Experiment gives LiIO3 (hexagonal, 305 K) a density of 4.502 g/cm³.
Experiment gives Ca2H2Si2O7(H2O) (suolunite) a density of 2.683 g/cm³.
Experiment gives AgHgAsS3 (laffittite, calculated from lattice parameters) a density of 6.15 g/cm³.
Experiment gives NbO (293 K) a density of 7.26 g/cm³.
Experiments find that RbI has a density of 3.48 g/cm³.
Experiment gives BaMgGe (P4/nmm, anti-PbFCl type, from cell volume) a density of 4.56 g/cm³.
Experiments find that MgSO4(H2O) (kieserite, specific gravity of natural mineral) has a density of 2.6 g/cm³.
Experiment gives PtFe (tetraferroplatinum, tetragonal) a density of 15.16 g/cm³.
Experiment gives Cr4C a density of 6.99 g/cm³.
Experiment gives Pb9As4S15 (gratonite) a density of 6.2 g/cm³.
Experiments find that B (trigonal, 293 K) has a density of 2.46 g/cm³.
Experiments find that Fe0.51Co0.49 (50% Co, taken as weight percent) has a density of 8.3 g/cm³.